Laboratory data

compound	unit cell (measured)
Fe3O4 (inverse spinel)	a = 8.39 Å
BiOCl (tetragonal)	a = 3.891 Å, c = 7.369 Å
Pb4Cu4Cl8(OH)8(H2O) (cumengite)	a = 15.2 Å
ZrS2 (P-3m1, CdI2 type)	a = 3.69 Å, c = 5.87 Å
Na12K68Ca41(Al162Si500O1344)(H2O)705 (Im-3m, paulingite, natural, Riggins, minor Ba)	a = 35.059 Å
Li2PbF6 (P-31m, Li2ZrF6 type)	a = 5.01 Å, c = 4.66 Å
Li0.09Mn0.91Te (P63/mmc, NiAs type)	a = 4.139 Å, c = 6.699 Å
NdCo3H4.5 (R-3m, powder, PuNi3 type)	a = 5.392 Å, c = 27.3 Å
Cd2GaTe3I (cubic)	a = 6.279 Å
Fe2.18Ti0.42O4 (P4132, titanomaghemite)	a = 8.341 Å
LaOF (R-3m, rhombohedral, hexagonal axes)	a = 4.051 Å, c = 20.21 Å
Cs2MnBr4 (orthorhombic)	a = 10.15 Å, b = 7.806 Å, c = 13.7 Å